Measured properties

formula	refractive index (measured)
K0.6Li0.36Nb1.04O3.08 (at 633 nm, tetragonal tungsten bronze, along c, 298 K)	2.1
MgSiF6(H2O)6 (at 589 nm, greatest principal value)	1.4
BaAl2Si6O16(H2O)5 (P21/m, at 589 nm, Ba analog of brewsterite, natural, Italy, slightly impure, least principal value)	1.5
SiO2 (at 589 nm, tridymite, average over directions)	1.5
BaTiO3 (tetragonal, typical value, along c, 303 K)	2.4
Te (at 10600 nm, interpolated between measured wavelengths, in the basal plane)	4.8
NaClO3 (at 656.3 nm, 298 K)	1.5
H3BO3 (at 589 nm, triclinic, greatest principal value)	1.5
NaAgS2O3(H2O) (at 589 nm, middle principal value)	1.7
NaAl(SiO3)2 (at 589 nm, greatest principal value)	1.7
Zn5AgInS7 (at 1064 nm, hexagonal, along c)	2.3
LiNbO3 (at 1500 nm, in the basal plane)	2.2
SrTe (at 589 nm)	2.4
NaHSO4(H2O)1 (at 589 nm, middle principal value, 298 K)	1.5
Al2Si2O5(OH)4 (at 589 nm, nacrite, middle principal value)	1.6
ZnCO3 (at 589 nm, smithsonite, natural mineral, along c)	1.6
LiClO4(H2O)3 (P63mc, at 589 nm, H4_18, along c)	1.4
LiNbO3 (along c)	2.2
Na2Ca3Si6O16 (at 589 nm, orthorhombic, greatest principal value)	1.6
MgCO3 (at 589 nm, trigonal, in the basal plane, 293 K)	1.7
NaBe4SbO7 (P63mc, at 486 nm, swedenborgite, in the basal plane)	1.8
CeCO3F (at 589 nm, bastnaesite, natural mineral, Ce partly replaced by other rare earths, in the basal plane)	1.7
KNO3 (at 527 nm, orthorhombic, greatest principal value)	1.5
MnWO4 (at 589 nm, greatest principal value)	2.3
Mg4Fe(OH)10Cl(H2O)3 (at 589 nm, iowaite, in the basal plane)	1.5
SiC (at 589 nm, moissanite, hexagonal, along c)	2.7
FeAl2O4 (at 589 nm, hercynite)	1.8
ZrO2 (film, at 550 nm, electron-beam evaporated)	2.1
Ca2P2O7 (at 589 nm, least principal value, 298 K)	1.6
SrCO3 (Pnma, at 589 nm, strontianite, aragonite type, greatest principal value)	1.7
HKMg(CO3)2(H2O)4 (at 589 nm, middle principal value)	1.5
LiNbO3 (film, at 1550 nm, along c)	2.1